compound & method & unit cell \\
\hline
Mo (Im-3m, bcc, extrapolated to zero carbon content) & experiment & a = 3.147 Å \\
BiFe0.9Ni0.1O3 (R3c, powder, rhombohedral) & experiment & a = 5.574 Å, c = 13.84 Å \\
BaTiO3 (perovskite, cubic or pseudocubic perovskite cell) & experiment & a = 4.012 Å \\
CuF2 (distorted rutile) & experiment & a = 3.32 Å, b = 4.54 Å, c = 4.59 Å \\
Pb6Ca2Li2(PO4)6 (P63/m, apatite) & experiment & a = 9.679 Å, c = 7.113 Å \\
Yb2O3 (rare earth C) & experiment & a = 10.43 Å \\
NpCo2Si2 (I4/mmm, ThCr2Si2 type) & experiment & a = 3.877 Å, c = 9.732 Å \\
DyNi4As2 (P42/mnm, Fe4ZrSi2 type) & experiment & a = 7.239 Å, c = 3.76 Å \\
FeS2 (cubic) & experiment & a = 5.416 Å \\
ErH3 (hexagonal, metal-sublattice pseudo-cell, H/M 2.9-3.0) & experiment & a = 3.621 Å \\
HoH0.20 (900 K) & experiment & a = 3.618 Å, c = 5.722 Å \\
Rb (4.2 K) & experiment & a = 5.585 Å \\
MgCuSb (cubic, CaF2-related) & experiment & a = 6.15 Å \\
Mn4N (perovskite type) & experiment & a = 3.857 Å \\
NiSbS (F1 type) & experiment & a = 5.91 Å \\
LiEu9(SiO4)6O2 (P63/m, powder, apatite) & experiment & a = 9.437 Å, c = 6.876 Å \\
Co(NH3)5(H2O)SO4I (J1_1 (K2PtCl6 type)) & experiment & a = 10.64 Å \\
Pb2Bi2S5 (cosalite) & experiment & b = 23.89 Å \\
ZnNi (tetragonally distorted CsCl type) & experiment & a = 2.747 Å, c = 3.178 Å \\
KFe3Si3FeO10(OH)2 (ferri-annite, synthetic) & experiment & a = 5.43 Å, b = 9.404 Å, c = 10.341 Å \\
SrBi2Ta2O9 (ceramic, sintered at 1200 C) & experiment & a = 5.521 Å, b = 5.514 Å, c = 24.922 Å \\
MoTa & experiment & a = 3.234 Å \\
ThS2 (C23) & experiment & a = 7.249 Å, b = 8.6 Å, c = 4.259 Å \\
Ca5Mn(Si3O9)2 (dalnegorskite, natural sample, some Fe on Mn site) & experiment & a = 7.259 Å, b = 7.857 Å, c = 7.877 Å \\
Ca2MgAl2(SiO4)(Si2O7)(OH)2(H2O) (pumpellyite-(Mg)) & experiment & b = 5.904 Å \\
KNiH(CO3)2(H2O)4 & experiment & a = 5.382 Å, b = 6.674 Å, c = 6.948 Å \\
Pt (Fm-3m, fcc, 481 K) & experiment & a = 3.931 Å \\
SmS0.3As0.7 (298 K) & experiment & a = 5.83 Å \\
FeCr2O4 (Fd-3m, spinel) & experiment & a = 8.376 Å \\
ZrCr2 (P63/mmc, C14) & experiment & a = 5.14 Å \\
MnSiO3 (pyroxmangite, triclinic) & experiment & a = 6.671 Å, b = 7.557 Å, c = 17.45 Å \\
Tl2S (R3) & experiment & a = 12.22 Å, c = 18.21 Å \\